Reported measurements

compound & method & linear thermal expansion coefficient [10⁻⁶/K] \\
\hline
Bi2Te3 (along c, 100 K) & experiment & 18 \\
Dy (hexagonal, 273 to 298 K) & experiment & 8.6 \\
Ca2Al2FeSi3O12(OH) (epidote, tensor component alpha33, Cartesian axes, b unique, along x3, 298 K) & experiment & 10.1 \\
Al2O3 (R-3c, α, mean to high temperature, along a) & experiment & 8.2 \\
SiC (substrate) & experiment & 4.4 \\
BeO (P63mc, wurtzite, along c, 700 K) & experiment & 7.79 \\
Be3Al2Si6O18 (emerald, along c, 273 to 358 K) & experiment & -1.35 \\
V (body-centered cubic, 296 to 1373 K) & experiment & 10.87 \\
Al2O3 (R-3c, sapphire, along 60 deg from c, 293 to 1773 K) & experiment & 9 \\
SiO2 (quartz, quartz sand) & experiment & 14 \\
BeO (ceramic, 94% dense, 298 to 1273 K) & experiment & 9 \\
CaO (cubic) & experiment & 12.6 \\
ThO2 (ceramic, porosity 0-5%, 293 to 1255 K) & experiment & 9 \\
KAl2(AlSi3O10)(OH)2 (muscovite, along a, 293 to 1073 K) & experiment & 9.9 \\
Al2O3 (α, mean up to 1000 C) & experiment & 7.5 \\
ZnO (P63mc, wurtzite, approximate, along c, 300 K) & experiment & 2.9 \\
LaMgAl11O19 (P63/mmc, magnetoplumbite) & experiment & 8.5 \\
Zn (P63/mmc, hcp, along c, 293 K) & experiment & 64 \\
TiB2 (298 to 1973 K) & experiment & 7.9 \\
Si (used for cooling from high-temperature anneal to room temperature) & experiment & 3.6 \\
U (polycrystal, orthorhombic, 293 K) & experiment & 13.9 \\
SiO2 (amorphous, vitreous, mean up to the upper temperature) & experiment & 0.55 \\
Al (mean over usual furnace temperature range) & experiment & 28.1 \\
C (film, diamond, CVD diamond) & experiment & 1.2 \\
Fe2O3 (R-3c, hematite, in the basal plane, 313 K) & experiment & 7.71 \\
Al2O3 (R-3c, corundum, in the basal plane, 294 K) & experiment & 4.3 \\
Ni (polycrystal, 99.5% commercial purity, 293 to 813 K) & experiment & 15.3 \\
Sb (273 K) & experiment & 9.5 \\
Tb (along c, 297 K) & experiment & 12.4 \\
KBr (1000 K) & experiment & 72.4 \\
Al2Mo3O12 (P21/c, monoclinic, average linear, 298 to 473 K) & experiment & 8.7 \\
Al6Si2O13 (mullite, discontinuous crystalline fibre, 3 um diameter) & experiment & 5.1 \\